## Pd (fcc)
Experimental results
unit cell: a = 3.92 Å

## LaMn2O4 (powder, CaFe2O4 type)
Experimental results
unit cell: a = 3.88 Å, b = 10.09 Å, c = 10.05 Å

## Cs2PdCl6 (Fm-3m, K2PtCl6 type)
Experimental results
unit cell: a = 10.16 Å

## MnCr2S4 (cubic)
Experimental results
unit cell: a = 10.055 Å

## Rb0.8UO3Cl0.8 (monoclinic, non-stoichiometric, x about 0.8)
Experimental results
unit cell: a = 8.56 Å, b = 4.11 Å, c = 7.35 Å

## Ce (Fm-3m, α, fcc, phase stable below -177 C)
Experimental results
unit cell: a = 4.85 Å

## Y0.2Mo0.05Er0.05Bi0.7O1.575 (Fm-3m, ceramic, δ (face-centred cubic), 298 K)
Experimental results
unit cell: a = 5.504 Å

## Li7Pb2 (hexagonal, similar to Na3As (D0_18) type)
Experimental results
unit cell: a = 4.751 Å, c = 8.589 Å

## (NH4)2SO4 (low-temperature form, ferroelectric, setting P21cn, 219.5 K)
Experimental results
unit cell: a = 5.956 Å, b = 10.569 Å, c = 7.83 Å

## Mn27Si47 (P-4n2, 298 K)
Experimental results
unit cell: c = 117.9 Å

## Ba10(CrO4)6Cl2 (P63/m, apatite)
Experimental results
unit cell: c = 7.73 Å

## CdIn2Te4 (I-4, defect chalcopyrite, 298 K)
Experimental results
unit cell: a = 6.205 Å, c = 12.41 Å